[experimental] Na2Ga2SiS6 (orthorhombic): unit cell = a = 12.375 Å, b = 22.362 Å, c = 7.283 Å